Measured properties

[experimental] Ga3Zr5 (P63/mcm, D8_8 (Mn5Si3 type)): superconducting temperature = 3.8 K
[experimental] CeCo1.67Rh0.33: superconducting temperature = 0.47 K
[experimental] B4LuRh4 (oC108 (B4LuRh4 type)): superconducting temperature = 6.2 K
[experimental] CeCo(In0.9Cd0.1)5 (approximate, within antiferromagnetic state): superconducting temperature = 1.2 K
[experimental] Hg2Ba2CaCu2O8 (tetragonal, maximum reported Tc): superconducting temperature = 44 K
[experimental] V3Ga (Pm-3n, A15): superconducting temperature = 15.2 K
[experimental] Bi2Sr2CuO6 (Bi-2201, approximate value): superconducting temperature = 12 K
[experimental] Hg2Mg: superconducting temperature = 4 K
[experimental] Nb3Al (Pm-3n, A15, highest reported): superconducting temperature = 19 K
[experimental] W2C (β, hexagonal): superconducting temperature = 3.6 K
[experimental] Pd2SnTm (D0_3 (BiF3 type)): superconducting temperature = 1.77 K
[experimental] La1.9Ba0.1CuO4 (polycrystal, diamagnetic onset): superconducting temperature = 31 K
[experimental] Nb (Im-3m, A2): superconducting temperature = 9.17 K
[experimental] DyBa2Cu4O8 (midpoint of specific heat jump): superconducting temperature = 75.5 K
[experimental] Mo2BC: superconducting temperature = 7 K
[experimental] Pb2Y0.5Ca0.5Sr2Cu3O8 (ceramic, onset; glass crystallized at 660 C in argon; oxygen content nominal): superconducting temperature = 80 K